compound, source, bond length [Å]
"NaZn2(OH)(MoO4)2(H2O) (C2/m, average in ZnO6 octahedron, for Zn-O)", experimental, 2.116
"TlSbTe2 (rhombohedral, for Sb-Te)", experimental, 3.11